composition & method & bond length [Å] \\
\hline
SiO2 (amorphous, for Si-O) & experiment & 1.61 \\
LiFePO4 (Pnma, olivine, to O(1) site, for Li-O) & experiment & 2.171 \\
BeO (mean metal-oxygen distance in coordination shell, for Be-O) & experiment & 1.65 \\
Na3Cr(OH)6Mo6O18(H2O)8 (P-1, average of 12 shortest Mo-O bonds, distorted octahedron, for Mo-O) & experiment & 1.705 \\
(NH4)2MoOBr5 (Pnma, shortest Mo-Br, for Mo-Br) & experiment & 2.55 \\
BN (ZnS type, for B-N) & experiment & 1.565 \\
MgB4O5(OH)4(H2O)7 (P-1, hungchaoite, mean, triangular B, for B-O) & experiment & 1.37 \\
MnS (Fm-3m, rock salt, for Mn-S, 298 K) & experiment & 2.605 \\
Ca (P63/mmc, γ, hcp, for Ca-Ca, 733 K) & experiment & 3.95 \\
AlB2 (P6/mmm, AlB2 type, for Al-B) & experiment & 2.37 \\
Ti4O7 (average over Ti(3)O6 octahedron, for Ti-O, 140 K) & experiment & 2.015 \\
BrF2SbF6 (bond within BrF2+, for Br-F) & experiment & 1.69 \\
Ca2ZnN2 (I4/mmm, for Zn-N) & experiment & 1.84 \\
Cr3B7O13I (F-43c, cubic boracite, shortest B-O distance, for B-O) & experiment & 1.439 \\
Sc3FeC4 (Sc(1) site, for Sc-C) & experiment & 2.3789 \\
Cs3CoCl5 (for Co-Cl) & experiment & 2.263 \\
NaCa2Al5Si5O20(H2O)6 (Pnna, thomsonite, mean over tetrahedron, Si1 site, for Si-O) & experiment & 1.617 \\
MgB4O7 (mean over BO4 tetrahedra, for B-O) & experiment & 1.474 \\
In3.3Mo15Se19 (shortest intracluster distance, for Mo-Mo) & experiment & 2.66 \\
Ti (Im-3m, β (bcc), for Ti-Ti) & experiment & 2.86 \\
BaTiO3 (tetragonal perovskite, shortest Ti-O distance, for Ti-O) & experiment & 1.86 \\
CaSiO2.5(OH)(H2O)0.5 (suolunite, average over silicate tetrahedra, for Si-O) & experiment & 1.622 \\
RbReO4 (for Re-O, 159 K) & experiment & 1.729 \\
Al2SiO5 (P-1, kyanite, average over first Al site, for Al-O) & experiment & 1.902 \\